compound, source, thermal conductivity [W/(m K)]
"N2 (solid, 30 K)", experimental, 0.28